composition, source, Poisson's ratio
"Si (-S12/S11 from single-crystal elastic constants, along [100], 298 K)", experimental, 0.28
Pd16Ni64P20 (amorphous), experimental, 0.4
Cr2AlC (211 MAX phase), experimental, 0.24
"Cu (polycrystal, pipe material, 294 K)", experimental, 0.3
"Ta (quasi-isotropic, 298 K)", experimental, 0.3386
"TiC (-S12/S11 from single-crystal elastic constants, along [100], 298 K)", experimental, 0.19
"Pb (sand cast, 296 K)", experimental, 0.42
"Cu0.706Zn0.294 (polycrystal, 70-30 brass by weight)", experimental, 0.33
"H2O (P63/mmc, ice Ih)", experimental, 0.33
"Ir (Fm-3m, fcc, annealed, 298 K)", experimental, 0.26
"V (Im-3m, bcc, commercial purity)", experimental, 0.35
"H2O (ice, typical value)", experimental, 0.28
Ni (polycrystal), experimental, 0.305
"KZnF3 (Pm-3m, cubic perovskite, Hill average of measured single-crystal elastic constants, 295 K)", experimental, 0.289
"Zr (polycrystal, commercially pure, 99.2% Zr+Hf, up to 4.5 wt% Hf)", experimental, 0.35
BaF2, experimental, 0.3
SiC (particulate reinforcement), experimental, 0.2
"MgO (-S12/S11, from single-crystal elastic constants, along [100], 298 K)", experimental, 0.23
"SiC (ceramic, hot-pressed)", experimental, 0.24
Mo, experimental, 0.3
"Si3N4 (ceramic, hot-pressed)", experimental, 0.27
"Cd (isotropic aggregate, 293 K)", experimental, 0.3
"Cu (polycrystal, rolled and annealed)", experimental, 0.33
"Si3N4 (ceramic, sintered, typical grade)", experimental, 0.28